compound	elastic constant C12 (measured) [GPa]
Ge	49.23